When PbS (Fm-3m, rock-salt, for Ni, 473 to 773 K) is measured, the activation energy of diffusion is 22 kcal/mol.
When Hf (α, contains 2.1% Zr, for Hf, in the basal plane, 1493 to 1883 K) is measured, the activation energy of diffusion is 83.2 kcal/mol.
Researchers measured Al (for In, 715 to 929 K) and found that its activation energy of diffusion is 29.21 kcal/mol.
When Zn (for Au, in the basal plane, 588 to 688 K) is measured, the activation energy of diffusion is 29.72 kcal/mol.
Researchers measured Ni (Fm-3m, polycrystal, fcc, for Ni, 1315 to 1677 K) and found that its activation energy of diffusion is 68 kcal/mol.
Researchers measured Cr2O3 (polycrystal, for Fe, 1173 to 1373 K) and found that its activation energy of diffusion is 44 kcal/mol.
When MgO (polycrystal, for Ni, 1273 to 2073 K) is measured, the activation energy of diffusion is 48.3 kcal/mol.
Researchers measured Mo0.65W0.35 (polycrystal, for W, 1773 to 2673 K) and found that its activation energy of diffusion is 85 kcal/mol.
When Fe0.75Ni0.25 (polycrystal, for Fe, 1323 to 1603 K) is measured, the activation energy of diffusion is 79 kcal/mol.
When U (Im-3m, polycrystal, γ, for Ni, 1060 to 1312 K) is measured, the activation energy of diffusion is 15.66 kcal/mol.
Researchers measured Ti (polycrystal, β, 99.74% pure, for Cr, 1273 to 1473 K) and found that its activation energy of diffusion is 37.7 kcal/mol.
Researchers measured InSb (F-43m, zinc blende, for Zn, 673 to 785 K) and found that its activation energy of diffusion is 19.8 kcal/mol.
When Co0.938Ni0.062 (polycrystal, contains 0.1-0.2% Mg, for Ni, 1483 to 1643 K) is measured, the activation energy of diffusion is 72.2 kcal/mol.
Researchers measured SiO2 (amorphous, glass, for H2) and found that its activation energy of diffusion is 10 kcal/mol.
When U (Cmcm, alpha, for H, 663 to 903 K) is measured, the activation energy of diffusion is 11.1 kcal/mol.
When Fe0.85Pt0.15 (polycrystal, for Pt, 1053 to 1693 K) is measured, the activation energy of diffusion is 63.1 kcal/mol.
Researchers measured Cu (polycrystal, for Cr, 999 to 1338 K) and found that its activation energy of diffusion is 46.61 kcal/mol.
Researchers measured Al0.5Ni0.5 (polycrystal, for In, 1273 to 1623 K) and found that its activation energy of diffusion is 58 kcal/mol.
Researchers measured Si (5e14 cm-3 background doping, P2O5-CaO glass source, surface concentration 1.1e21 cm-3, for P, 1470 to 1590 K) and found that its activation energy of diffusion is 60 kcal/mol.
Researchers measured Zn (polycrystal, for Zn) and found that its activation energy of diffusion is 20.5 kcal/mol.
When Fe0.96Ti0.04 (polycrystal, for Fe, 1273 to 1673 K) is measured, the activation energy of diffusion is 48.9 kcal/mol.
When W (polycrystal, for C, 1523 to 1723 K) is measured, the activation energy of diffusion is 49.6 kcal/mol.
Researchers measured Cu0.92Be0.08 (for Be) and found that its activation energy of diffusion is 37 kcal/mol.
When Co (polycrystal, ferromagnetic region, for Co, 1045 to 1321 K) is measured, the activation energy of diffusion is 65.4 kcal/mol.
When Pb2SiO4 (just below melting point, for Pb) is measured, the activation energy of diffusion is 47 kcal/mol.
When Zr(KPO4)2(H2O)3 (powder, self-diffusion, particles treated as spheres, for K) is measured, the activation energy of diffusion is 18.9 kcal/mol.
Researchers measured Pd0.6Ag0.4 (foil not annealed, for H) and found that its activation energy of diffusion is 6.7 kcal/mol.
When Ag0.9911Sb0.0089 (for Ag, 843 to 1163 K) is measured, the activation energy of diffusion is 42.6 kcal/mol.
When Ag (Fm-3m, fcc, for Hg) is measured, the activation energy of diffusion is 38.1 kcal/mol.
When Mg (polycrystal, for U, 773 to 893 K) is measured, the activation energy of diffusion is 27.4 kcal/mol.
Researchers measured Si (for Au, 973 to 1573 K) and found that its activation energy of diffusion is 47 kcal/mol.
When Ni (for Cu, 1048 to 1323 K) is measured, the activation energy of diffusion is 61.02 kcal/mol.